Reported measurements

KCl (at 1 MHz to 10 GHz, 293 K) by measurement -> static permittivity 4.8
Ti0.8Sn0.2Te3O8 (ceramic, microwave, about 4 GHz, 10% porosity) by measurement -> static permittivity 41
V2O5 by measurement -> static permittivity 14
Sr0.25Ba0.75Nb2O6 (tungsten bronze, at 100 MHz, along c, 298 K) by measurement -> static permittivity 100